Values from experiment

[experimental] Mo (cubic, 273 K): elastic constant C44 = 109.2 GPa
[experimental] Fe (adiabatic, 298 K): elastic constant C44 = 118 GPa
[experimental] BaTiO3 (tetragonal 4mm): elastic constant C44 = 54.3 GPa
[experimental] CaF2 (fluorspar, 298 K): elastic constant C44 = 34.7 GPa
[experimental] Cs (Im-3m, bcc, 298 K): elastic constant C44 = 1.5 GPa
[experimental] NH4H2AsO4 (tetragonal, 298 K): elastic constant C44 = 6.85 GPa
[experimental] MnO (Fm-3m, rocksalt, 298 K): elastic constant C44 = 79 GPa
[experimental] Y3Al5O12 (Ia-3d, garnet, Nd-doped): elastic constant C44 = 115 GPa
[experimental] Li (adiabatic, 298 K): elastic constant C44 = 8.8 GPa
[experimental] SrF2: elastic constant C44 = 31 GPa
[experimental] FeSO4(H2O)7 (monoclinic, 298 K): elastic constant C44 = 6.4 GPa
[experimental] AlN (P63mc, wurtzite, 298 K): elastic constant C44 = 125 GPa
[experimental] Al5SiO9.5 (mullite, 298 K): elastic constant C44 = 111.7 GPa
[experimental] Mg1.8Fe0.2SiO4 (olivine, 1500 K): elastic constant C44 = 48.57 GPa
[experimental] PbF2 (cubic, 300 K): elastic constant C44 = 24.54 GPa
[experimental] Cu0.773Zn0.227 (300 K): elastic constant C44 = 71.3 GPa
[experimental] Mg1.8Fe0.2SiO4 (Fd-3m, ringwoodite, hydrous sample, water content not in formula): elastic constant C44 = 111.9 GPa
[experimental] KCl (300 K): elastic constant C44 = 6.3 GPa
[experimental] Fe (Im-3m, α, bcc, 300 K): elastic constant C44 = 116.6 GPa
[experimental] H2O (hexagonal ice): elastic constant C44 = 3.2 GPa
[experimental] MnO (296 K): elastic constant C44 = 78.3 GPa
[experimental] InSb (F-43m, zincblende, 298 K): elastic constant C44 = 30.18 GPa
[experimental] (ZrO2)0.8891(Y2O3)0.1109 (cubic, 673 K): elastic constant C44 = 54.1 GPa
[experimental] Ge: elastic constant C44 = 70 GPa